{"formula": "Li3Bi (cubic)", "source": "lab-measured", "density [g/cm³]": 5}